| composition | density [g/cm³], experimental |
|---|---|
| ThGeTe (powder, tetragonal) | 8.97 |
| La (P63/mmc, α-La type, 298 K) | 6.15 |
| FeCO3 | 3.944 |
| BiVO4 (clinobisvanite) | 6.95 |
| N2H4(HClO4)(H2O)0.5 (solid) | 1.94 |
| Ca2SiO4 (monoclinic (belite)) | 3.28 |
| LiTaO3 | 7.4 |
| CsCl (Pm-3m, CsCl structure, 295 K) | 3.99 |
| Po (α, 293 K) | 9.32 |
| Sn (white (β)) | 7.31 |
| InSbSe3 (α, orthorhombic) | 6.07 |
| Na2SeO4 | 3.2 |
| NbSb2 (monoclinic) | 8.22 |
| Si3N4 (amorphous, film, pyrolytic film deposited at 850 C, NH3/SiH4 = 100, measured N/Si 1.31) | 2.9 |
| MnCO3 (R-3c, rhodochrosite, specific gravity, pure) | 3.7 |
| Al2SiO5 (sillimanite) | 3.23 |
| Na4Al3Si3O12Cl (sodalite, specific gravity, natural gem) | 2.27 |
| Sb2S3 (stibnite, specific gravity of mineral) | 4.63 |
| As (one allotrope, not named, 293 K) | 5.72 |
| TlDySe2 (R-3m, α-NaFeO2 type) | 7.44 |
| S (orthorhombic (α)) | 2.06 |
| Ca2MnO3.75F0.25 (I4/mmm, powder, K2NiF4 type, from measured lattice constants, 298 K) | 4.012 |
| Lu2O3 (Ia-3, bixbyite) | 9.426 |
| Sr(Fe0.67Re0.33)O3 (perovskite-type) | 6.34 |
| Ca3(BO3)2 (R-3c, calculated from X-ray cell) | 3.096 |
| CdAl2Te4 (structure assignment uncertain) | 5.1 |
| SrO (Fm-3m, polycrystal, rock salt) | 5.009 |
| LiNi0.8Co0.15Al0.05O2 | 4.8 |
| AlOOH (Cmcm, boehmite) | 3.014 |
| Cr (listed as specific gravity) | 7.1 |
| KCN (298 K) | 1.5 |
| BaHBr (P4/nmm, PbFCl type) | 4.69 |